Q: What density has been measured for Al2O3 (298 K)?
A: 4 g/cm³.